YB15.5CN (trigonal) was studied experimentally, and its unit cell equals a = 5.592 Å, c = 10.873 Å.
Sb2Te3 (R-3m, tetradymite type) was studied experimentally, and its unit cell equals c = 30.35 Å.
As measured, BeO (P63mc, wurtzite, 298 K) is found to have a unit cell of a = 2.697 Å, c = 4.378 Å.
As measured, KAlSi3O8 (sanidine, 298 K) is found to have a unit cell of a = 8.617 Å, b = 13.03 Å, c = 7.176 Å.